Forbidden gap
- Bi6Tl3: 0 eV
- Tl4SiS4: 2.2 eV